In the laboratory, Bi (metallic) shows a heat of fusion of 2.6 kcal/mol.
According to lab measurements, Pt (Fm-3m, A1) has a heat of fusion of 5.2 kcal/mol.
According to lab measurements, H2S (at the melting point) has a heat of fusion of 0.5676 kcal/mol.
In the laboratory, Ta2O5 shows a heat of fusion of 28.7 kcal/mol.
In the laboratory, NaBr shows a heat of fusion of 6.2 kcal/mol.
In the laboratory, Al shows a heat of fusion of 2.49 kcal/mol.
In the laboratory, PbCl2 shows a heat of fusion of 5.607 kcal/mol.
According to lab measurements, Ce has a heat of fusion of 1.305 kcal/mol.